Measurements on SbTaO4 yield a ferroelectric Curie temperature of 400 °C.